WCl4 (298 K) was studied experimentally, and its formation enthalpy equals -448 kJ/mol.
As measured, NaClO3 (cubic) is found to have a formation enthalpy of -365.8 kJ/mol.
As measured, MgCO3 (298.15 K) is found to have a formation enthalpy of -1111.7 kJ/mol.
NaClO4 (Cmcm, orthorhombic, 298 K) was studied experimentally, and its formation enthalpy equals -382.8 kJ/mol.
SbCl3 (298.15 K) was studied experimentally, and its formation enthalpy equals -382.3 kJ/mol.
As measured, HfN (298 K) is found to have a formation enthalpy of -368.84 kJ/mol.
NaCl (298 K) was studied experimentally, and its formation enthalpy equals -412.1 kJ/mol.
(Ni(NH3)6)I2 (298.15 K) was studied experimentally, and its formation enthalpy equals -808.3 kJ/mol.
Na2Te (cubic, 298 K) was studied experimentally, and its formation enthalpy equals -334.7 kJ/mol.
As measured, TiO2 (I41/amd, anatase, 298 K) is found to have a formation enthalpy of -912.5 kJ/mol.
As measured, ThB4 is found to have a formation enthalpy of -218 kJ/mol.
LuN (Fm-3m, rock salt) was studied experimentally, and its formation enthalpy equals -339 kJ/mol.
CeO2 (298.15 K) was studied experimentally, and its formation enthalpy equals -1083 kJ/mol.
LiBr (298 K) was studied experimentally, and its formation enthalpy equals -351.2 kJ/mol.
Cr3C2 (oxygen-saturated carbide in equilibrium with carbon, 298.15 K) was studied experimentally, and its formation enthalpy equals -100 kJ/mol.
Ca3Al2O6(CaSO4)3(H2O)31 (298 K) was studied experimentally, and its formation enthalpy equals -17200 kJ/mol.